As measured, Cu (Fm-3m, fcc, nominal value) is found to have a density of 8.94 g/cm³.
As measured, NiSO4(H2O)6 (retgersite, synthetic) is found to have a density of 2.07 g/cm³.
BN (cubic, listed as specific gravity) was studied experimentally, and its density equals 3.48 g/cm³.
As measured, Y3Al5O12 is found to have a density of 4.6 g/cm³.
MgSiO3 (ilmenite, 298 K) was studied experimentally, and its density equals 3.807 g/cm³.
As measured, BeO (ceramic, commercial sintered ceramic) is found to have a density of 2.9 g/cm³.
Cu2FeSn3S8 (rhodostannite, tetragonal, calculated from lattice parameters) was studied experimentally, and its density equals 4.79 g/cm³.
NbSn2 was studied experimentally, and its density equals 8.08 g/cm³.
UHg3 (hexagonal, calculated from X-ray cell) was studied experimentally, and its density equals 14.88 g/cm³.
Ca3Cr2(SiO4)3 (Ia-3d, uvarovite, approximate, near-pure mineral, from specific gravity) was studied experimentally, and its density equals 3.77 g/cm³.
As measured, Gd2O2S (ceramic, hexagonal, Pr, Ce, F-doped) is found to have a density of 7.34 g/cm³.
As measured, Be3Al2Si6O18 (P6/mcc, beryl, emerald variety, specific gravity) is found to have a density of 2.71 g/cm³.
KI (293 K) was studied experimentally, and its density equals 3.13 g/cm³.
As measured, H2O (ice, ice, approximate value, 258 K) is found to have a density of 0.92 g/cm³.
MgSe (Fm-3m, rock salt) was studied experimentally, and its density equals 4.21 g/cm³.
Cu2O2(UO2)3(CO3)2(OH)2(H2O)4 (P-1, roubaultite, calculated from X-ray cell) was studied experimentally, and its density equals 4.71 g/cm³.
MgCO3 was studied experimentally, and its density equals 3.03 g/cm³.
HfS1.33 (Fd-3m, NaCl type superstructure, directly measured, not X-ray density) was studied experimentally, and its density equals 7.79 g/cm³.
As measured, MoS2 (molybdenite) is found to have a density of 5 g/cm³.
KAlSiO4 (kaliophyllite) was studied experimentally, and its density equals 2.61 g/cm³.
As measured, Mg1.8Fe0.2SiO4 (olivine, gem peridot, about 10% Fe, approximate specific gravity) is found to have a density of 3.34 g/cm³.
Na0.2Ca0.8Al1.8Si2.2O8 (plagioclase (bytownite)) was studied experimentally, and its density equals 2.73 g/cm³.
Pb2(CrO4)O (C2/m, phoenicochroite, from unit cell) was studied experimentally, and its density equals 7.073 g/cm³.
As measured, Li2SO4 is found to have a density of 2.2 g/cm³.
H3PO4(MoO3)12(H2O)30 (hydrate) was studied experimentally, and its density equals 2.53 g/cm³.
VBr2 (P-3m1, CdI2 type, 293 K) was studied experimentally, and its density equals 4.52 g/cm³.
As measured, Mn (γ, tetragonal, 298 K) is found to have a density of 7.21 g/cm³.
As measured, ZrSiO4 (I41/amd, zircon, high (crystalline) type) is found to have a density of 4.7 g/cm³.
UO2 (fcc, crystal density) was studied experimentally, and its density equals 10.96 g/cm³.
As measured, Fe3O4 (Fd-3m, magnetite, given as specific gravity) is found to have a density of 5.175 g/cm³.
PbS (galena) was studied experimentally, and its density equals 7.55 g/cm³.
Ni2SiO4 (olivine, 298 K) was studied experimentally, and its density equals 4.923 g/cm³.